Measured properties

## Pd (Fm-3m, fcc)
Experimental results
Young's modulus: 124 GPa

## Ta (773 K)
Experimental results
Young's modulus: 171 GPa

## NaCl (Fm-3m, rock salt)
Experimental results
Young's modulus: 36 GPa

## LiAlSiO4 (β, from measured elastic compliances, 1/s33, along c)
Experimental results
Young's modulus: 67.1 GPa

## Mg (P63/mmc, polycrystal, hcp)
Experimental results
Young's modulus: 44.63 GPa

## ZnS (polycrystal, vapor deposited, 298 K)
Experimental results
Young's modulus: 75 GPa

## Pt (fcc)
Experimental results
Young's modulus: 168 GPa

## Al (polycrystal, average modulus, 298 K)
Experimental results
Young's modulus: 68.9 GPa

## Ti (hexagonal)
Experimental results
Young's modulus: 101 GPa

## Si (film, polycrystalline film (polysilicon))
Experimental results
Young's modulus: 161 GPa

## Ni (polycrystal, hot isostatically pressed powder)
Experimental results
Young's modulus: 181 GPa

## Cu (commercial purity C1100)
Experimental results
Young's modulus: 130 GPa